Experiments find that Cu8Bi12S22 (C2/m, hodrushite, average) has a Vickers hardness of 200 kgf/mm².
Experiment gives Pt0.697Ir0.303 (polycrystal, annealed, typical value, composition converted from wt%) a Vickers hardness of 280 kgf/mm².
Experiment gives W (polycrystal, spark plasma sintered, 90.6% dense, 298 K) a Vickers hardness of 334 kgf/mm².
Experiment gives Cd a Vickers hardness of 18 kgf/mm².